Laboratory data

[measured] Zn(NO3)2(H2O)6: standard entropy = 457 J/(mol K)
[measured] Na2HPO4(H2O)12 (298.15 K): standard entropy = 633.83 J/(mol K)
[measured] Hg2Br2 (298 K): standard entropy = 219 J/(mol K)
[measured] HgO (298 K): standard entropy = 70.25 J/(mol K)
[measured] V3O5 (298 K): standard entropy = 154.91 J/(mol K)
[measured] LaOCl (298 K): standard entropy = 82.843 J/(mol K)
[measured] Hg2Cl2 (298 K): standard entropy = 192.05 J/(mol K)
[measured] SbI3 (298 K): standard entropy = 215 J/(mol K)
[measured] KClO3 (298 K): standard entropy = 143 J/(mol K)
[measured] KHF2 (I4/mcm, tetragonal, 298 K): standard entropy = 104.2 J/(mol K)
[measured] MgSiO3 (enstatite, assessed for consistency with phase equilibria, 298 K): standard entropy = 66.17 J/(mol K)
[measured] CdCl2(H2O) (298 K): standard entropy = 168 J/(mol K)
[measured] VO2 (α, 298 K): standard entropy = 51.78 J/(mol K)
[measured] Na2WO4 (298.15 K): standard entropy = 160.33 J/(mol K)
[measured] Cd (distorted hcp, 298 K): standard entropy = 51.8 J/(mol K)
[measured] LiOH (298 K): standard entropy = 42.86 J/(mol K)